Band gap
- LaNi12B6: 0 eV
- LaSi10: 0 eV